Laboratory data

Experiment gives SrF2 (Fm-3m, powder, fluorite, raw material) a unit cell of a = 5.802 Å.
Experiments find that (Nb0.998Ti0.002)3Sn (Pm-3n, A15, 0.2 at.% Ti) has a unit cell of a = 5.291 Å.
Experiment gives PrNiB4 (I4/mmm, 298 K) a unit cell of a = 7.683 Å, c = 8.67 Å.
Experiments find that BaNpF6 (LaF3 type) has a unit cell of a = 7.374 Å, c = 7.45 Å.
Experiment gives Be2Zr (P6/mmm, C32) a unit cell of a = 3.83 Å, c = 3.25 Å.
Experiments find that CsK2 (P63/mmc, MgZn2 type (C14)) has a unit cell of a = 9.065 Å, c = 14.755 Å.
Experiment gives CdNaPO4 a unit cell of a = 5.226 Å, c = 6.549 Å.
Experiment gives Tl3PbBr5 (low-temperature form) a unit cell of a = 15.399 Å, b = 9.063 Å, c = 8.532 Å.
Experiment gives ZnMnCrO4 (I41/amd, tetragonal hausmannite type) a unit cell of c = 8.63 Å.
Experiment gives Fe14BSm2H6 (tetragonal) a unit cell of a = 8.933 Å, c = 12.288 Å.
Experiments find that Pr1.5Tb0.5PbSi2S8 (trigonal) has a unit cell of a = 8.934 Å, c = 26.485 Å.
Experiment gives Na2O2(H2O)8 (monoclinic) a unit cell of a = 13.49 Å, b = 6.45 Å, c = 11.49 Å.
Experiments find that NH4MnCl3 (cubic, 298 K) has a unit cell of a = 5.043 Å.
Experiments find that AlPO4(H2O)2 (variscite, orthorhombic, axis setting with b shortest) has a unit cell of c = 9.62 Å.
Experiments find that Ag5V3F14 (P4/mnc, powder, chiolite type, tetragonal, 298 K) has a unit cell of a = 7.429 Å, c = 10.934 Å.
Experiments find that ErBa2Cu3O6.16 (tetragonal) has a unit cell of a = 3.854 Å, c = 11.796 Å.
Experiments find that HfC0.06 (P63/mmc, alpha-Hf, hcp (A3), approximate carbon content, slow cooled, in equilibrium with HfC) has a unit cell of a = 3.202 Å, c = 5.1 Å.
Experiments find that Al0.80Sc0.20N (P63mc, film, wurtzite, epitaxial, sputtered at 800 C) has a unit cell of a = 3.21 Å.
Experiment gives TlMnCrF6 (cubic) a unit cell of a = 10.334 Å.
Experiments find that KCu4As2 (R-3m, CaCu4P2 type) has a unit cell of a = 4.12 Å, c = 25.956 Å.
Experiment gives AgFeO2 (R-3m, CsCl2I type) a unit cell of a = 3.018 Å, c = 18.6 Å.
Experiments find that Ca10(V0.98Mn0.02O4)6F2 (P63/m, apatite) has a unit cell of a = 9.7 Å, c = 7 Å.
Experiment gives Ba0.77Sr0.23TiO3 (P4mm) a unit cell of a = 3.977 Å, c = 3.988 Å.
Experiment gives Tm (P63/mmc, hcp, 298 K) a unit cell of a = 3.54 Å, c = 5.56 Å.